compound	electron mobility (experimental) [cm²/(V s)]
AlP (maximum (intrinsic or purest) value, 300 K)	80
Bi2S2.96Cl0.04 (polycrystal, 1.2e+19 carriers per cm³, n-type, textured, perpendicular to pressing direction, Hall, 298 K)	46
SiC (P63mc, 4H, approximate value, along c, 298 K)	1200
Ga0.43In0.57P (8e+16 carriers per cm³, n-type, S-doped, Hall, 300 K)	800
ZnO (film, 3.4e+17 carriers per cm³, n-type, annealed at 800 C in oxygen, in the basal plane, Hall, 300 K)	23.2
GaAs (1.1e+08 carriers per cm³, semi-insulating, annealed at 950 C, tail of ingot, Hall, 300 K)	7630
PbS (approximate value, 298 K)	600
PbS (Fm-3m, halite, 298 K)	800
ZnO (film, 1.5e+20 carriers per cm³, F-doped, 1.2 at.% F, ALD film on glass, Hall, 298 K)	19.49
Ga2O3 (C2/m, film, β, Sn-doped polycrystalline film, pulsed laser deposited at 880 C, Hall, 298 K)	0.44
CsBi4Te6 (1.2e+19 carriers per cm³, n-type, 1.0% Te doped, 123 K)	1260
ZnS (P63mc, wurtzite, 300 K)	280
GaN (film, 1.7e+19 carriers per cm³, n-type, Si-doped, on sapphire, 298 K)	115
Al0.7Ga0.3N (1e+19 carriers per cm³, n-type, heavily Si-doped (6e19 cm-3), approximate)	25
SiC (F-43m, 3C, 300 K)	980
GaAs (film, 7.4e+16 carriers per cm³, n-type, Si-doped epitaxial layer, 77 K)	5450
GaAs (1e+14 carriers per cm³, n-type, liquid phase grown, 300 K)	9300
PbTe (bulk value, n-type, 300 K)	1400
InP (film, 1.2e+14 carriers per cm³, vapour-phase epitaxy, 300 K)	6060
CdSe (impurity concentration 1e16 cm-3, 300 K)	580
CoSb3 (1e+18 carriers per cm³, skutterudite, 298 K)	200
InAs (F-43m, zincblende, impurity concentration 1e17 cm-3)	15000
S (orthorhombic, hopping transport, thermally activated, drift, 298 K)	0.0006
In2O3 (film, Sn-doped, electron-beam deposited)	103